Laboratory data

compound	Curie-Weiss temperature (measured) [K]
ZrMn2Zn20 (Fd-3m, fit over 100-300 K)	33
CeIn3 (Pm-3m, AuCu3 type)	-64
MnS (fcc)	-528
DyRhIn5 (along [100])	-58
MnI2 (35 to 200 K)	-4
RbO2 (III)	-26
Fe0.03Cr0.965V0.005 (modified Curie-Weiss fit above Neel temperature)	-15
Cu0.897Mn0.103 (annealed spin-glass alloy, Curie-Weiss fit between T0 and 2T0)	9
CeGa2 (AlB2 type, in the basal plane)	22
Ho (hexagonal, along c)	73
DyGa2 (P6/mmm, AlB2 type)	6
CuBrCa2Ta3O10 (P4/mmm)	3.2
NdMn0.42Ge2 (Cmcm, CeNiSi2 type)	-24
TbRu4P12 (Im-3, filled skutterudite)	8
Cu0.962Mn0.038 (3.3 wt% Mn, from ratio of Curie constants, 303 to 703 K)	-19
MnSb	563